Measured properties

## KI (cubic, at 2 MHz)
Lab-measured results
static permittivity: 4.94

## SiO2 (quartz, approximate)
Lab-measured results
static permittivity: 4.5

## LaAlO3 (ceramic, at 8 GHz, 96% dense, 300 K)
Lab-measured results
static permittivity: 21

## Ba0.77Ca0.23TiO3 (along c, 298 K)
Lab-measured results
static permittivity: 230

## NH4H2PO4 (at 0.98 GHz, along c, 298 K)
Lab-measured results
static permittivity: 15

## TiO2 (P42/mnm, film, rutile, ALD film 13-14 nm thick, RuO2 electrode capacitor)
Lab-measured results
static permittivity: 130

## KNbO3 (clamped, along a, 298 K)
Lab-measured results
static permittivity: 37

## CdS (component for longitudinal acoustic mode, 300 K)
Lab-measured results
static permittivity: 9.53

## Sr0.75Ba0.25Nb2O6 (at 10 kHz, along c)
Lab-measured results
static permittivity: 6500

## K0.9Ba0.1Ga1.1Ge2.9O8 (ceramic, microwave frequency, sintered at 990 C)
Lab-measured results
static permittivity: 6.6

## BaTiO3 (tetragonal, [111]-poled multidomain, 10 um domains, constant stress, along [111], 298 K)
Lab-measured results
static permittivity: 2239

## ClO2 (solid)
Lab-measured results
static permittivity: 7

## RbH2AsO4 (unclamped, in the basal plane)
Lab-measured results
static permittivity: 41

## SiO2 (amorphous, typical value, low audio frequency, 298 K)
Lab-measured results
static permittivity: 3.8

## Bi0.44Na0.44Ba0.12TiO3 (ceramic, at 1 kHz)
Lab-measured results
static permittivity: 775

## C (diamond, type IIa, at 1 kHz, 300 K)
Lab-measured results
static permittivity: 5.66

## Mg2Al4Si5O18 (ceramic, cordierite, at 1 kHz, sintered body of density 2.3 g/cm3, 0-1% water absorption, 298 K)
Lab-measured results
static permittivity: 5.3

## BaTiO3 (tetragonal, free (constant stress), single-domain, along a, 298 K)
Lab-measured results
static permittivity: 2920

## SrAl0.5Nb0.5O3 (cubic perovskite, at 10 kHz, 90 K)
Lab-measured results
static permittivity: 18.7

## Al2O3 (α, lightly Cr-doped (ruby), below 1 GHz, along c, 293 K)
Lab-measured results
static permittivity: 11.53

## Al2SiO5 (kyanite, natural mineral)
Lab-measured results
static permittivity: 7.18

## Y2Ba0.7Sr0.3ZnO5 (ceramic, microwave frequency)
Lab-measured results
static permittivity: 16.7

## BN (at 100 MHz, 283 K)
Lab-measured results
static permittivity: 4.15

## La3Mg2TaO9 (complex perovskite, at microwave frequency)
Lab-measured results
static permittivity: 24.7